TiO (α, 298 K) was studied experimentally, and its formation enthalpy equals -519 kJ/mol. GeSe (298.15 K) was studied experimentally, and its formation enthalpy equals -50 kJ/mol. As measured, TlSe (α, 298 K) is found to have a formation enthalpy of -57 kJ/mol. NbC (298 K) was studied experimentally, and its formation enthalpy equals -140 kJ/mol. As measured, WO3 (293 K) is found to have a formation enthalpy of -803 kJ/mol. As measured, Al2O3 (R-3c, corundum, 293 K) is found to have a formation enthalpy of -1670 kJ/mol. CaSO4(H2O)0.5 (α, coarse-grained, 298 K) was studied experimentally, and its formation enthalpy equals -1580 kJ/mol. As measured, RbOH (298 K) is found to have a formation enthalpy of -419 kJ/mol.